Laboratory data

Mo6S8Tl (R-3, Mo6PbS8 type) was studied experimentally, and its superconducting temperature equals 8.7 K.
As measured, GdBa2Cu3O7 (ceramic, intragrain, oxygenated at 1 bar, oxygen content 7-delta above 6.8) is found to have a superconducting temperature of 93.8 K.
As measured, Nb (resistance ratio 500, quenched from 1000 C) is found to have a superconducting temperature of 9.46 K.
As measured, YRh4B4 (P42/nmc, CeCo4B4 type) is found to have a superconducting temperature of 11.3 K.
As measured, NbRu3 is found to have a superconducting temperature of 1.2 K.
As measured, CaKFe4As4 is found to have a superconducting temperature of 35 K.
Th (cubic, zero magnetic field) was studied experimentally, and its superconducting temperature equals 1.37 K.
As measured, Al2CMo3 is found to have a superconducting temperature of 10 K.
As measured, Ru3Si2Y (hP12) is found to have a superconducting temperature of 3.51 K.
Tl0.64Pb0.2Bi0.16Sr2Ca2Cu3O9 (ceramic, 1223, zero resistance; nominal Tl:Pb:Bi ratio, ideal 1223 formula) was studied experimentally, and its superconducting temperature equals 120 K.
RbHg was studied experimentally, and its superconducting temperature equals 1.17 K.
HgBa2CuO4 (Hg1201, oxygen excess delta) was studied experimentally, and its superconducting temperature equals 94 K.
As measured, Zr70Be30 (amorphous, metallic glass) is found to have a superconducting temperature of 2.8 K.
MgB2 (polycrystal, mechanically alloyed in-situ tape, no SiC, 3.75 at.% O, 25 nm grains) was studied experimentally, and its superconducting temperature equals 36.5 K.
Bi1.85Pb0.35Sr2Ca2Cu3.1O10 (ceramic, (Bi,Pb)-2223, nominal composition, oxygen excess unspecified; TCNQ-treated then annealed in oxygen at 300 C; zero resistivity at about 92 K) was studied experimentally, and its superconducting temperature equals 110 K.
As measured, La1.85Sr0.15CuO4 (powder) is found to have a superconducting temperature of 39.5 K.